- Co(NH4)2(SO4)2(H2O)6 (monoclinic): Néel temperature (experimental) 0.084 K
- Ru2MnSb: Néel temperature (experimental) 195 K
- BaFe2As2 (ThCr2Si2 type, approximate, Fe sublattice ordering): Néel temperature (experimental) 133 K
- CoVO3 (triclinic): Néel temperature (experimental) 142 K